Measured properties

compound, source, Debye temperature [K]
"RbF (Fm-3m, NaCl structure, elastic, 298 K)", lab-measured, 212
"Y (α, value at 0 K, elastic)", lab-measured, 258
"Zn (low-temperature limit, calorimetric)", lab-measured, 317
"Na (bcc, from elastic data, elastic)", lab-measured, 164
Sn (grey), lab-measured, 260
"Sn (from specific heat at moderately high temperatures, calorimetric)", lab-measured, 165
"ZnS (F-43m, sphalerite, 77 K)", lab-measured, 352
"Fe (from elastic constants extrapolated to 0 K, elastic)", lab-measured, 468